Researchers measured Fe29Ni49P14B6Si2 (amorphous) and found that its saturation magnetisation is 0.49 T.
When Fe2O3 (maghemite, 293 K) is measured, the saturation magnetisation is 0.49 T.
Researchers measured Ba2Zn2Fe12O22 (Y-type hexagonal ferrite) and found that its saturation magnetisation is 0.28 T.
Researchers measured Co (P63/mmc, hcp, bulk) and found that its saturation magnetisation is 1.8 T.
When Fe0.5Pt0.25Ni0.25 (film, L1_0) is measured, the saturation magnetisation is 1.7 T.
When Fe (approximate value) is measured, the saturation magnetisation is 2.2 T.
When Au2MnAl (0 K) is measured, the saturation magnetisation is 0.41 T.
Researchers measured Y3Al0.75Fe4.25O12 (garnet) and found that its saturation magnetisation is 0.067 T.
When Fe2O3 (maghemite, 273 K) is measured, the saturation magnetisation is 0.45 T.
Researchers measured Fe (α, 293 K) and found that its saturation magnetisation is 2.1 T.
When MnPt3 (Pm-3m, Cu3Au (L1_2) type, 80 K) is measured, the saturation magnetisation is 0.8 T.
When Fe2O3 (R-3c, α (hematite, corundum type), weak ferromagnetism of canted antiferromagnet, approximate) is measured, the saturation magnetisation is 0.003 T.
When Fe (electromagnetic soft iron) is measured, the saturation magnetisation is 2.1 T.
Researchers measured Gd (hcp, 0 K) and found that its saturation magnetisation is 2.7 T.
Researchers measured Y3Fe5O12 (garnet, 298 K) and found that its saturation magnetisation is 0.16 T.
When MnSi (P213, B20, bulk) is measured, the saturation magnetisation is 0.2 T.